## Tm6Ni1.8Ga2.2 (I4/mcm, Y3Rh2 type)
Experimental results
unit cell: a = 11.4 Å, c = 24.49 Å